KN(NO2)2 by measurement -> melting point 132 °C
P4S7 by measurement -> melting point 303 °C
YCl3(H2O)6 by measurement -> melting point 162 °C
ZnS by measurement -> melting point 1680 °C
CaMgSi2O6 (diopside) by measurement -> melting point 1392 °C
CaWO4 by measurement -> melting point 1580 °C
MgO (periclase) by measurement -> melting point 2940 °C
La2O3 by measurement -> melting point 2305 °C